LiTbF4 (I41/a, scheelite, dipolar Ising-like ferromagnet) | measured | Curie temperature 2.89 K
Pr0.5Dy0.1Sr0.4MnO3 | measured | Curie temperature 248 K
Fe75P6B19 (amorphous) | measured | Curie temperature 694 K
Fe1.4Ni0.6P (approximate) | measured | Curie temperature 270 K
Na2CoFeF7 (weberite) | measured | Curie temperature 80 K
EuS (Fm-3m, NaCl type) | measured | Curie temperature 16.3 K
NiCr0.1Fe1.9O4 (ceramic, nanocrystalline) | measured | Curie temperature 775.39 K
Y2Fe17 | measured | Curie temperature 300 K